As measured, Al0.53In0.47As (film, strained, direct interface, MOVPE, with InP, Al0.53In0.47As's edge is higher) is found to have a size of the conduction band offset of 460 meV.